Measured properties

compound, source, unit cell
SmRu2, measured, a = 7.58 Å
"La8Al13Sn3 (P6/mmm, powder, Ce8Al13Sn3 type)", measured, "a = 4.49 Å, c = 4.38 Å"
Ti3Mn2O8 (ordered spinel), measured, a = 8.48 Å
SrO (Fm-3m), measured, a = 5.13 Å
"Ca2MnO3.75F0.25 (I4/mmm, powder, K2NiF4 type, along c, 298 K)", measured, c = 12.01 Å
"KTaWO6 (Fd-3m, powder, cubic pyrochlore-related)", measured, a = 10.47 Å
Cr (annealed), measured, a = 2.88 Å
"MgAl0.4Mn1.6O4 (powder, cubic spinel)", measured, a = 8.28 Å
Na2NHSO3, measured, "a = 8.12 Å, b = 16.67 Å, c = 5.81 Å"
"Mo2N (γ, cubic)", measured, a = 4.16 Å
Ca3Ti2O6 (cubic), measured, a = 7.72 Å
Ca2GeO4 (α), measured, "a = 5.49 Å, c = 7.09 Å"
"Tl2CoF4 (I4/mmm, K2NiF4 type)", measured, "a = 4.11 Å, c = 14.05 Å"
"MnAs (P63/mmc, NiAs type)", measured, "a = 3.73 Å, c = 5.71 Å"
EuF3 (orthorhombic YF3 type), measured, "a = 6.62 Å, b = 7.02 Å, c = 4.4 Å"
MnB (FeB type), measured, "a = 4.14 Å, b = 5.56 Å, c = 2.98 Å"
Na(UO2)(SeO3)(HSeO3)(H2O)4 (P21/n setting), measured, "a = 8.8 Å, b = 10.46 Å, c = 13.13 Å"
"Fe0.93O (Fm-3m, wustite, NaCl type)", measured, a = 4.3 Å
"La10Si5.8Fe0.2O26.9 (P63/m, apatite)", measured, "a = 9.72 Å, c = 7.19 Å"
"(SnSe)1.15VSe2 (film, SnSe sublattice of misfit layer compound)", measured, a = 5.93 Å
"NiRh2S4 (Fd-3m, spinel, impure sample)", measured, a = 9.64 Å
"Yb2O2S (P-3m1, La2O3 type)", measured, "a = 3.72 Å, c = 6.5 Å"
FeNb3S6 (P6322), measured, "a = 5.76 Å, c = 12.2 Å"
"V4C3 (face-centred cubic, nominal composition, carbon-vacancy defect structure)", measured, a = 4.15 Å